Reported measurements

Fe (Fm-3m, fcc, for Fe, 1444 to 1634 K) by measurement -> activation energy of diffusion 2.94 eV
Si (combined data cover 1100-1400 C, for Si) by measurement -> activation energy of diffusion 4.73 eV
CdO (oxygen pressure 1 atm, for O, 903 to 1128 K) by measurement -> activation energy of diffusion 3.99 eV
Si (interstitial Cu+, migration barrier, for Cu) by measurement -> activation energy of diffusion 0.18 eV
LiF (for Li, 853 to 1003 K) by measurement -> activation energy of diffusion 2 eV
Be (anisotropic, for Be) by measurement -> activation energy of diffusion 1.63 eV
Ge (for Li, 473 to 873 K) by measurement -> activation energy of diffusion 0.47 eV
Al (for H) by measurement -> activation energy of diffusion 0.1679 eV
Al (for Al, 423 to 473 K) by measurement -> activation energy of diffusion 1.31 eV
GaAs (n-type, Sn-doped 5e17 cm-3, for Mn, 1223 to 1373 K) by measurement -> activation energy of diffusion 2.25 eV
Al (for Zn) by measurement -> activation energy of diffusion 1.34 eV
Ta (below -75 C, dilute H, for H) by measurement -> activation energy of diffusion 0.04 eV
VC0.87 (for C) by measurement -> activation energy of diffusion 2.9054 eV
CsI (for Xe, 473 to 823 K) by measurement -> activation energy of diffusion 1.14 eV
Ni (mono-vacancy contribution, from analysis of several experimental data sets, for Ni) by measurement -> activation energy of diffusion 2.88 eV
Au (monovacancy contribution to self-diffusion, for Au) by measurement -> activation energy of diffusion 1.74 eV